- Pd (for CO): heat of adsorption (experimental) 1.21 eV